Values from experiment

In the laboratory, Cu2S (α, orthorhombic) shows a band gap of 1.3 eV.
According to lab measurements, GaP (F-43m, zincblende, 300 K) has a band gap of 2.3 eV.
In the laboratory, Li3Sb (Fm-3m, β) shows a band gap of 1.2 eV.
In the laboratory, CdSe (low temperature, exciton energy plus binding energy, exciton spectroscopy) shows a band gap of 1.8 eV.
According to lab measurements, Cd2Ta2O7 has a band gap of 3.4 eV.
In the laboratory, HgGa2S4 (same data interpreted as direct gap, unpolarized, optical measurements, 300 K) shows a band gap of 2.8 eV.
In the laboratory, Ga2O3 (β, indirect, ARPES) shows a band gap of 4.8 eV.
In the laboratory, GaN (direct) shows a band gap of 3.4 eV.
According to lab measurements, Ba2BiInS5 (Cmc21) has a band gap of 1.6 eV.
In the laboratory, Si (amorphous, approximate value, solar-cell material) shows a band gap of 1.7 eV.
In the laboratory, CdS (hexagonal, direct, 0 K) shows a band gap of 2.6 eV.
In the laboratory, Gd2O3 (film, XPS) shows a band gap of 6.4 eV.
According to lab measurements, InN (P63mc, wurtzite, 300 K) has a band gap of 0.7 eV.
In the laboratory, BN (cubic) shows a band gap of 6.4 eV.
According to lab measurements, Zn3P2 (direct, 300 K) has a band gap of 1.5 eV.
According to lab measurements, RbF (Fm-3m, NaCl structure) has a band gap of 10.3 eV.